Values from experiment

Q: What unit cell has been measured for (NPF2)3 (orthorhombic)?
A: b = 12.2 Å.

Q: What unit cell has been measured for MnAs (P63/mmc, B8_1, phase stable up to 27 C)?
A: a = 3.722 Å, c = 5.702 Å.

Q: What unit cell has been measured for CaCO3 (vaterite, proposed orthorhombic cell, Pbnm setting)?
A: a = 4.13 Å, b = 7.15 Å, c = 8.48 Å.

Task: give the experimental result for ZrTe2 (octahedral, metal-rich sample).
Answer: unit cell a = 3.95 Å, c = 6.63 Å

Q: What unit cell has been measured for Na2Mg3Al2Si8O22(OH)2 (glaucophane, 298 K)?
A: a = 9.54 Å, b = 17.74 Å, c = 5.3 Å.

Task: give the experimental result for Ag3Pb2Sb3S8 (diaphorite, orthorhombic).
Answer: unit cell b = 31.99 Å

Task: give the experimental result for PbTiO3 (macedonite, tetragonal).
Answer: unit cell a = 3.889 Å

Q: What unit cell has been measured for Ba3Ce2(CO3)5F2 (cebaite-(Ce))?
A: b = 5.078 Å.

Task: give the experimental result for Pb9Sb8S21 (semseyite).
Answer: unit cell c = 24.57 Å

Q: What unit cell has been measured for Sr2Si5N8 (orthorhombic)?
A: a = 5.71 Å, b = 6.822 Å, c = 9.341 Å.

Task: give the experimental result for Co0.5Fe0.5As2 (safflorite, marcasite type, 299 K).
Answer: unit cell a = 5.231 Å, b = 5.953 Å, c = 2.962 Å

Q: What unit cell has been measured for ZnO?
A: a = 3.25 Å, c = 5.206 Å.

Task: give the experimental result for Ca3SiO5 (R3m, rhombohedral).
Answer: unit cell c = 25 Å

Q: What unit cell has been measured for Ca10.5(SiO4)2(PO4)3(SO4)F2 (hexagonal)?
A: a = 9.4 Å, c = 6.81 Å.

Q: What unit cell has been measured for AgTmS2 (Fm-3m, cubic NaCl type)?
A: a = 5.501 Å.

Task: give the experimental result for Nd(OH)3 (P63/m, hexagonal).
Answer: unit cell a = 6.425 Å, c = 3.739 Å

Task: give the experimental result for Si (FCC).
Answer: unit cell a = 5.431 Å

Task: give the experimental result for Ti3O (P-31c, 298 K).
Answer: unit cell a = 5.141 Å, c = 9.533 Å

Task: give the experimental result for Mn1.56Zn0.96Sn0.48O4 (I41/amd, hausmannite type, face-centred tetragonal cell, a' = a*sqrt2; quenched from 1100 C).
Answer: unit cell a = 8.4 Å

Q: What unit cell has been measured for Rb0.82Cs5.18Ga2As4 (orthorhombic)?
A: a = 15.05 Å, b = 26.38 Å, c = 9.748 Å.

Q: What unit cell has been measured for NiTiO3 (R-3)?
A: a = 5.03 Å, c = 13.79 Å.

Q: What unit cell has been measured for Pb9Sb22S42 (zinkenite, subcell)?
A: a = 22.108 Å, c = 4.327 Å.

Q: What unit cell has been measured for AgPbSbS3 (freieslebenite, monoclinic)?
A: b = 12.79 Å.

Q: What unit cell has been measured for Tb2(SO3)3(H2O)3 (triclinic)?
A: a = 9.523 Å, b = 8.782 Å, c = 6.574 Å.

Q: What unit cell has been measured for Fe (Im-3m, bcc, high-purity iron, 293 K)?
A: a = 2.866 Å.

Q: What unit cell has been measured for KInSnS4 (polycrystal, hexagonal)?
A: a = 3.72 Å.

Q: What unit cell has been measured for ThPb3 (Pm-3m, L1_2)?
A: a = 4.853 Å.

Q: What unit cell has been measured for SrMn0.5Sb0.5O3 (tetragonal distorted perovskite)?
A: a = 7.86 Å, c = 8.08 Å.

Q: What unit cell has been measured for ZnSnAs2 (F-43m, sphalerite, disordered cations)?
A: a = 5.851 Å.

Task: give the experimental result for (Cs6I0.6Cl0.4)2Cs5(Ga15Ge9Se48).
Answer: unit cell a = 14.427 Å, c = 28.082 Å

Task: give the experimental result for GaAs (F-43m, zincblende, low temperature).
Answer: unit cell a = 5.65 Å

Task: give the experimental result for Pb9As4S15 (monoclinic).
Answer: unit cell a = 8.951 Å, b = 31.9 Å, c = 8.489 Å